Experimental results

Task: give the experimental result for NaS2.
Answer: heat of fusion 2.1 kcal/mol

Task: give the experimental result for AgI (I).
Answer: heat of fusion 2.2 kcal/mol

Task: give the experimental result for PtF6 (cubic).
Answer: heat of fusion 1.1 kcal/mol

Task: give the experimental result for AlBr3.
Answer: heat of fusion 2.7 kcal/mol

Task: give the experimental result for In (distorted cubic close-packed).
Answer: heat of fusion 0.78 kcal/mol

Q: What heat of fusion has been measured for P (red, V)?
A: 4.5 kcal/mol.

Q: What heat of fusion has been measured for BS2?
A: 8.9 kcal/mol.

Task: give the experimental result for Sn.
Answer: heat of fusion 1.7 kcal/mol